Tm (hcp, 298 K) | experimental | resistivity 67.6 μΩ cm
Gd (P63/mmc, hcp, 293 K) | experimental | resistivity 126 μΩ cm